Reported measurements

As measured, Li (1s, for Li) is found to have a core-level binding energy of 55.1 eV.